| composition | isomer shift [mm/s], experimental |
|---|---|
| Na2SnS3 (relative to BaSnO3 source at room temperature, for Sn, 77 K) | 1.37 |
| Fe9(PO4)O8 (Fe(2) octahedral Fe(III), relative to α-iron, fit model II, for Fe, 292 K) | 0.46 |